composition & method & superconducting temperature [K] \\
\hline
W40C40Ga20 (amorphous, film, focused-ion-beam-induced deposit) & experiment & 5.2 \\